What is the band gap of aluminium sulfide? It is approximately 4.1 eV.

Ag2SrSiS4 exhibits a band gap of about 2.08 eV.